| compound | refractive index, measured |
|---|---|
| BeSeO4(H2O)4 (at 589 nm, orthorhombic, middle principal value) | 1.5007 |
| K2MgSi3O8 (at 589 nm, in the basal plane) | 1.53 |
| GaN (near the band-gap wavelength) | 2.6 |
| KNbO3 (at 1064 nm, orthorhombic (mm2), along b) | 2.2576 |
| Ge (film, at 400 nm, evaporated) | 2.3 |
| KAl2Si3BO10(OH)2 (at 589 nm, boromuscovite, 2M1 and 1M polytype mixture, greatest principal value) | 1.593 |
| MgAl2O4 (at 589 nm, spinel, usual value for natural gem spinel) | 1.72 |
| Ca1.985Fe0.89Mn0.015Al2.165Ti0.005Si2.955O12(OH) (at 589 nm, epidote, natural, middle principal value) | 1.756 |
| Na2B4O7(H2O)10 | 1.46 |
| Fe3(OH)2(PO4)2(H2O)4 (at 589 nm, whitmoreite, middle principal value) | 1.725 |
| BeSeO4(H2O)4 (at 589 nm, orthorhombic, greatest principal value) | 1.5027 |
| CdGeP2 (at 1600 nm, along c) | 3.2643 |
| KH2PO4 (at 579.065 nm, relative to air, along c, 298 K) | 1.4686 |
| PbWO4 (at 589 nm, tetragonal, middle principal value) | 2.27 |
| Al5.03Ge0.97Pb0.15Nd0.06O9.71 (P21212, at 589.3 nm, mullite, greatest principal value) | 1.7261 |
| VSi2 (P6222, at 399.9 nm, C40, along c) | 3.609 |
| ZnS (at 1064 nm, α (hexagonal), in the basal plane) | 2.294 |
| SiO2 (amorphous, at 300 nm, fused silica) | 1.49 |
| TiO2 (P42/mnm, at 532 nm, rutile, bulk, along c, 298 K) | 2.9 |
| MgAl2O4 (Fd-3m, at 656.3 nm, spinel) | 1.724 |
| Na2Cu(CO3)2(H2O)3 (at 589 nm, chalconatrite, middle principal value) | 1.53 |
| LiH2PO3 (at 530 nm, middle principal value) | 1.575 |
| Al2SiO5 (at 589 nm, sillimanite, middle principal value) | 1.6612 |
| C (Fd-3m, at 589.29 nm, diamond, natural type IIA) | 2.4173 |